Reported measurements

[experimental] H2O (ice, 223 K): thermal conductivity = 2.8 W/(m K)
[experimental] Be2C (423 K): thermal conductivity = 51.5 W/(m K)